Reported measurements

formula	Curie-Weiss temperature (measured) [K]
NiTe (P63/mmc, NiAs type)	-1110
Nd2(SO4)3(H2O)8	-45
Pb0.988Mn0.012S (Curie-Weiss fit with diamagnetic host term)	-2.045
La0.992Mn0.992O3 (Pnma, orthorhombic perovskite)	126
ErSb (Fm-3m, NaCl type)	-3
Cu0.99753Mn0.00247 (annealed, quenched-melt ingot)	-1
Na2Fe2F7 (weberite-derived)	-104
TlFeI3 (Pnma, orthorhombic)	-44